Antimony sulfide bromide has a 2.22 eV band gap.

How wide is the band gap in magnesium bromide? It's 8.2 eV.